Bandgap
- NdFeO₃: 2.06 eV
- FeSi₂: 0.85 eV
- LaFe0.5Mo0.5O3: 2.03 eV
- Bi₂FeCrO₆: 1.5 eV